Laboratory data

When Mo4Re2Te8 is measured, the unit cell is a = 10.22 Å, c = 11.51 Å.
When In (I4/mmm, A6, tetragonal) is measured, the unit cell is a = 3.251 Å, c = 4.948 Å.